Reported measurements

Al2O3 (at 400 nm, sapphire) by measurement -> refractive index 1.78
Al2O3 (at 589 nm, cation coordination 6, mean if anisotropic) by measurement -> refractive index 1.766
(NH4)2S2O8 (P21/c, at 589 nm, middle principal value) by measurement -> refractive index 1.5016
(ZrO2)0.91(Y2O3)0.09 (at 632.8 nm, cubic) by measurement -> refractive index 2.1718